| composition | melting point [K], measured |
|---|---|
| RbCl | 991 |
| CdTe | 1372 |
| BrF5 (solid) | 210 |
| LiF (cubic) | 1122 |
| Fe3C (β) | 1500 |
| CrCl3 (BiI3 type) | 1425 |
| KN3 | 608 |
| UO2 (cubic) | 3153 |
| NH4Br (solid) | 815 |
| MnSiO3 (triclinic) | 1546 |
| Hf | 2488 |
| Al2O3 (in argon at 760 mmHg, tungsten container, 0.0224% impurities) | 2318 |
| BeO | 2723 |
| NaAlSiO4 (metastable congruent melting) | 1750 |
| Sn (approximate) | 505 |
| VC | 3005 |
| TiO (s-B) | 2023 |
| KF | 1124 |
| Nb | 2750 |
| Al3Fe | 1420 |
| TiC (Fm-3m, rock-salt) | 3400 |
| WSi2 (tetragonal) | 2422 |
| F2 (solid) | 53.55 |
| ZnSnP2 (incongruent, peritectic temperature) | 1200 |
| MgNdB5O10 | 1346 |
| Sn (low-pressure gas thermometer reading) | 505 |
| CaMg2 (P63/mmc, C14 Laves) | 988 |
| Al2O3 | 2366 |
| Mg24Y5 | 878 |
| CO (β) | 68.1 |
| CsNO3 (I) | 690 |
| Al2O3 (ceramic, 99.5% Al2O3 ceramic) | 2311 |